composition & method & electronic permittivity \\
\hline
CsCl (square of refractive index) & experiment & 2.6 \\
CuCl & experiment & 3.57 \\
InN (P63mc, film, wurtzite, n-type, highest value among samples, extrapolated to zero photon energy, in the basal plane) & experiment & 7.84 \\
AlP & experiment & 7.6 \\
BaTiO3 (approximate, square of visible refractive index 2.4) & experiment & 5.76 \\
AlSb (300 K) & experiment & 10 \\
CuGaS2 (I-42d, in the basal plane, 300 K) & experiment & 6.2 \\
KBr (Fm-3m, NaCl type) & experiment & 2.34 \\